composition	Debye temperature (measured) [K]
Ni (low-temperature limit, calorimetric, 0 K)	440
AgGaS2 (I-42d, T -> 0 K)	255
Nb3Ge (Pm-3n, A15, calorimetric)	304
Pb (from specific heat between 1/3 and 2/3 of theta, calorimetric)	88